According to lab measurements, InN (hexagonal) has a unit cell of a = 3.54 Å, c = 5.7 Å.
In the laboratory, PbNb2S5 (orthorhombic) shows a unit cell of c = 35.84 Å.